It takes 8.1 eV to lift an electron across the bandgap of YPO4. For Y4S3(Si2O7), $E_g$ = 3.6 eV.